Reported measurements

By experiment, one obtains for CuAlS2 (topmost valence band V1, from exciton translation mass 1.0-1.3, heavy holes) a hole mass of 1.1 m_e.
By experiment, one obtains for GaSb (F-43m, zincblende) a hole mass of 0.4 m_e.
By experiment, one obtains for GaP (light holes) a hole mass of 0.18 m_e.
By experiment, one obtains for Si (Fd-3m, diamond, averaged over directions, light holes) a hole mass of 0.16 m_e.